ZrSiO4 (ceramic, zircon, 1073 K) by measurement -> thermal conductivity 4.2 W/(m K)
Ba0.08Yb0.09Co4Sb12 (Im-3, 4e+20 carriers per cm³, filled skutterudite, total, n-type, 298 K) by measurement -> thermal conductivity 3.9 W/(m K)
Ba8Ga16Ge30 (Pm-3n, polycrystal, type-I clathrate, 298 K) by measurement -> thermal conductivity 2.1 W/(m K)
Ru (100 K) by measurement -> thermal conductivity 155 W/(m K)
NiCr2S4 (polycrystal, n-type, hot-pressed, 373 K) by measurement -> thermal conductivity 1.4 W/(m K)
Al (99.99% pure, 273.2 K) by measurement -> thermal conductivity 228 W/(m K)
CaCO3 (R-3c, calcite, along c, 83 K) by measurement -> thermal conductivity 30 W/(m K)
Cu0.686Zn0.314 (approximate, composition from weight percent, 273 K) by measurement -> thermal conductivity 110 W/(m K)